Laboratory data

[measured] PrFe4Sb12 (Im-3, filled skutterudite): unit cell = a = 9.135 Å
[measured] Pd2Hf0.5Y0.5Al (polycrystal, Heusler): unit cell = a = 6.404 Å
[measured] DyRh4B4 (P42/nmc, CeCo4B4 type): unit cell = a = 5.302 Å, c = 7.395 Å
[measured] SnAs (Fm-3m, NaCl type): unit cell = a = 5.681 Å
[measured] Mg23Th6 (β, fcc, precipitate in Mg alloy): unit cell = a = 14.3 Å
[measured] Cu2ZnGeTe4 (reported as stannite, Cu/Zn disorder likely): unit cell = c = 11.918 Å
[measured] K2BeF4 (beta-K2SO4 type): unit cell = a = 5.69 Å, b = 9.9 Å, c = 7.27 Å
[measured] Cs2LiBi(NO2)6 (J2_1 or related): unit cell = a = 10.96 Å
[measured] Zn43Sb57 (δ, orthorhombically distorted simple hexagonal, quenched high-pressure phase, at 1 atm, 100 K): unit cell = a = 2.82 Å, b = 3.25 Å, c = 5.06 Å
[measured] FeCr2O4 (Fd-3m, chromite): unit cell = a = 8.361 Å
[measured] Mn (β, cP20, phase stable above 727 C): unit cell = a = 6.315 Å
[measured] InPr3C (Pm-3m, cubic antiperovskite): unit cell = a = 5.09 Å
[measured] PCl5 (P4/n): unit cell = a = 9.31 Å, c = 7.48 Å
[measured] SbNbO4 (high-temperature form, Pnan setting, 963 K): unit cell = a = 5.613 Å, b = 4.955 Å, c = 11.86 Å
[measured] Dy (P63/mmc, hcp, along c): unit cell = c = 5.65 Å
[measured] W2NiB2 (W2CoB2 type): unit cell = a = 7.077 Å, b = 4.559 Å, c = 3.186 Å
[measured] TlFeF4 (orthorhombic, 298 K): unit cell = a = 5.364 Å, b = 5.308 Å, c = 12.88 Å
[measured] Er6MnGe2S14 (P63): unit cell = a = 9.68 Å, c = 5.8 Å
[measured] Ti3O2 (P6/mmm, 298 K): unit cell = a = 4.992 Å, c = 2.879 Å
[measured] TlLuTe2 (R-3m, α-NaFeO2 type): unit cell = a = 4.41 Å, c = 24.26 Å
[measured] CaCO3 (aragonite, Pbnm setting): unit cell = a = 7.979 Å, b = 5.75 Å, c = 4.968 Å
[measured] Al(OH)3 (hydrargillite (gibbsite)): unit cell = a = 8.62 Å, b = 5.06 Å, c = 9.7 Å
[measured] Te3Cl2: unit cell = a = 10.136 Å, b = 8.635 Å, c = 7.039 Å
[measured] TiBr4 (Pa-3, cubic): unit cell = a = 11.258 Å
[measured] ScRe2 (P63/mmc, MgZn2 type (C14)): unit cell = a = 5.264 Å, c = 8.584 Å
[measured] Nb (Im-3m, bcc, 298 K): unit cell = a = 3.307 Å
[measured] Al5Mn13O28(H2O)8 (hexagonal): unit cell = a = 8.59 Å, c = 9.7 Å
[measured] Mn(NO3)2(H2O)4: unit cell = a = 5.378 Å, b = 27.41 Å, c = 5.8 Å
[measured] Ni2PSn (Ni2PSn type): unit cell = b = 3.59 Å
[measured] Rb2CoI4 (Sr2GeS4 type): unit cell = a = 10.383 Å, b = 8.144 Å, c = 7.657 Å
[measured] Ca24Mg8Al2(SiO4)8(BO3)6(CO3)10(H2O)2 (R-3m, harkerite): unit cell = a = 10.439 Å, c = 51.303 Å
[measured] TiSe0.5Te1.5 (P-3m1, CdI2 type): unit cell = a = 3.702 Å, c = 6.425 Å